Experimental results

## Ti3O5 (monoclinic, 298 K)
Experimental results
formation enthalpy: -2459.1 kJ/mol

## ZrF4 (298 K)
Experimental results
formation enthalpy: -1911.3 kJ/mol

## TiC (298 K)
Experimental results
formation enthalpy: -184.5 kJ/mol

## HgS (298 K)
Experimental results
formation enthalpy: -58.99 kJ/mol

## PbF2 (orthorhombic, 298 K)
Experimental results
formation enthalpy: -677 kJ/mol

## FeBr2
Experimental results
formation enthalpy: -251.1 kJ/mol

## PuO2 (298 K)
Experimental results
formation enthalpy: -1058.7 kJ/mol

## FeAl3 (298 K)
Experimental results
formation enthalpy: -112.1 kJ/mol

## Ca2SiO4 (γ (olivine), 298 K)
Experimental results
formation enthalpy: -2315.2 kJ/mol

## UO2 (uraninite, 298 K)
Experimental results
formation enthalpy: -1084.9 kJ/mol

## Cs2CO3 (298 K)
Experimental results
formation enthalpy: -1148 kJ/mol

## MgSiO3 (enstatite (orthorhombic), 298.15 K)
Experimental results
formation enthalpy: -1546.8 kJ/mol